Values from experiment

Experiment gives HgS (black, cubic, 298 K) a density of 7.7 g/cm³.

Experiment gives Ca3Al2(SiO4)3 (grossular garnet) a density of 3.5 g/cm³.

Experiments find that PbFe(AsO4)(OH) (gabrielsonite) has a density of 6.67 g/cm³.

Experiments find that Nd2Ni3(NO3)12(H2O)24 has a density of 2.202 g/cm³.

Experiments find that Ca3Al2Si3O12 (Ia-3d, garnet, given as specific gravity) has a density of 3.59 g/cm³.

Experiments find that SnO2 (P42/mnm, rutile, X-ray density from cell dimensions) has a density of 7.002 g/cm³.

Experiment gives Zn (initial density of shock-wave samples) a density of 7.14 g/cm³.

Experiments find that Nb2O5 (P) has a density of 4.54 g/cm³.